- GaN (extrapolated to infinite wavelength): refractive index (measured) 2.3
- Mg6Fe2(OH)16CO3(H2O)4 (at 589 nm, pyroaurite, along c): refractive index (measured) 1.543
- Al2O3 (sapphire, doped with 0.1 wt% Ti): refractive index (measured) 1.76
- Al (at 700 nm, bulk metal): refractive index (measured) 1.55
- Ba(OH)2(H2O)8 (C2/c, at 589 nm, monoclinic, greatest principal value): refractive index (measured) 1.5017
- NaNO3 (at 589 nm, nitratine, along c): refractive index (measured) 1.336
- TiO2 (Pbca, at 589 nm, brookite, mean of principal indices): refractive index (measured) 2.637
- Ho3Al5O12 (at 589 nm): refractive index (measured) 1.8567
- Ir (at 563.5 nm): refractive index (measured) 2.29
- CuAl(SO4)2Cl(H2O)14 (at 589 nm, aubertite, least principal value): refractive index (measured) 1.462
- KH2PO4 (at 1000 nm, along c): refractive index (measured) 1.463
- NH4NO3 (at 589 nm, tetragonal, greatest principal value): refractive index (measured) 1.585
- SrSO4 (at 486 nm, celestine, middle principal value, 291 K): refractive index (measured) 1.6292
- CdSe (at 1013.9 nm, hexagonal, in the basal plane): refractive index (measured) 2.5481
- FeSO4(H2O)7 (P21/c, at 589 nm, melanterite, greatest principal value): refractive index (measured) 1.486
- CaAl2(CO3)2(OH)4(H2O)3 (P-1, at 589 nm, alumohydrocalcite, middle principal value): refractive index (measured) 1.562
- BaTiO3 (at 514.5 nm, tetragonal, along c): refractive index (measured) 2.431
- Ca2B6O9(OH)4(H2O)5 (at 589 nm, meyerhofferite, triclinic crystal): refractive index (measured) 1.535
- GaN (P63mc, at 366.8 nm, wurtzite): refractive index (measured) 2.65
- Pb4(CO3)2SO4(OH)2 (at 589 nm, least principal value): refractive index (measured) 1.87
- MgSO4(H2O)7 (at 226 nm, least principal value, 293 K): refractive index (measured) 1.499
- AsSe4 (amorphous, at 3000 nm): refractive index (measured) 2.5814
- Bi2Te4O11 (P21, at 589 nm, chekhovichite, greatest principal value): refractive index (measured) 2.65
- Na2BaMnTiB2Si6O20 (P6/m, at 589 nm, tienshanite, in the basal plane): refractive index (measured) 1.666
- Y2O3 (at 1030 nm): refractive index (measured) 1.902
- K2Ce(NO3)5(H2O)2 (at 546.1 nm, greatest principal value): refractive index (measured) 1.5732
- CaFeSiO4 (at 589 nm, olivine, middle principal value): refractive index (measured) 1.734
- CaHBO3 (at 589 nm, middle principal value): refractive index (measured) 1.643
- Ni (at 9537 nm): refractive index (measured) 6.44
- MgSiO3 (at 589 nm, enstatite, colourless natural crystal, least principal value): refractive index (measured) 1.658
- Al(NH4)(SO4)2(H2O)12 (Pa-3, at 589 nm, 293 K): refractive index (measured) 1.459
- CaSO4 (at 589 nm, γ, along c): refractive index (measured) 1.548